Reported measurements

[measured] Mo2C (β, L'3): melting point = 2520 °C
[measured] Cu2ZnSnSe4 (incongruent): melting point = 796 °C